Experimental results

Measurements on CrO2 (tetragonal, along a, 298 K) yield a linear thermal expansion coefficient of 18.8 10⁻⁶/K. By experiment, one obtains for Cu (77 to 289 K) a linear thermal expansion coefficient of 14.09 10⁻⁶/K. By experiment, one obtains for Sc2W3O12 (average linear, anisotropic material, 10 to 1250 K) a linear thermal expansion coefficient of -2.2 10⁻⁶/K. Measurements on Al2O3 (ceramic) yield a linear thermal expansion coefficient of 6.9 10⁻⁶/K. By experiment, one obtains for CaCO3 (R-3c, calcite, along c) a linear thermal expansion coefficient of 25.7 10⁻⁶/K. By experiment, one obtains for Mo (4 K) a linear thermal expansion coefficient of 0.002 10⁻⁶/K. Measurements on TiO (273 to 1073 K) yield a linear thermal expansion coefficient of 9.01 10⁻⁶/K. Measurements on CoCrFeMnNi (fcc, 1270 K) yield a linear thermal expansion coefficient of 23 10⁻⁶/K.